V₈C₇
Band gap: 0 eV

LaBrC
Band gap: 0 eV

Cr₃C₂
Band gap: 0 eV

Ti₂InC
Band gap: 0 eV